| compound | density [g/cm³], measured |
|---|---|
| ZnS (α, hexagonal, theoretical density) | 4.1 |